Reported measurements

## LaAs (Fm-3m, NaCl structure)
Experimental results
formation enthalpy: -73 kcal/mol

## Ca2SiO4 (γ, 298 K)
Experimental results
formation enthalpy: -553.6 kcal/mol

## C8Cs (298 K)
Experimental results
formation enthalpy: -20.2 kcal/mol

## CuBr
Experimental results
formation enthalpy: -24.85 kcal/mol

## SnO (P4/nmm, romarchite)
Experimental results
formation enthalpy: -68.3 kcal/mol

## MnS (precipitated)
Experimental results
formation enthalpy: -47 kcal/mol

## BaI2(H2O) (298 K)
Experimental results
formation enthalpy: -219.8 kcal/mol

## AlN (298.15 K)
Experimental results
formation enthalpy: -76.47 kcal/mol